formula	unit cell (experimental)
MgZn2 (P63/mmc, C14)	a = 5.221 Å, c = 8.546 Å